Experimental results

Researchers measured SrMn0.5W0.5O3 (perovskite, from unit-cell volume) and found that its density is 6.59 g/cm³.
Researchers measured SiO2 (amorphous, film, thermal oxide grown at 1100 C) and found that its density is 2.2 g/cm³.
When SnO2 (P42/mnm, cassiterite, specific gravity of mineral) is measured, the density is 7.02 g/cm³.
Researchers measured NaAlSi3O8 (low albite, synthetic, 98.8% Ab) and found that its density is 2.627 g/cm³.